When Ga (302.75 K) is measured, the density is 5.9 g/cm³.
When S (α (rhombic), 293 K) is measured, the density is 2.1 g/cm³.
Researchers measured TlF and found that its density is 8.2 g/cm³.
Researchers measured Li2CuO2 (Immm) and found that its density is 3.7 g/cm³.
Researchers measured AgHoTe2 (trigonal, CuScS2 type) and found that its density is 7.8 g/cm³.
Researchers measured Mn3O4 (I41/amd, hausmannite, natural mineral, specific gravity) and found that its density is 4.9 g/cm³.
Researchers measured CoGe1.5S1.5 (R3, skutterudite-type, ordered anions, 298 K) and found that its density is 5.6 g/cm³.
Researchers measured (NH4)3VS4 and found that its density is 1.6 g/cm³.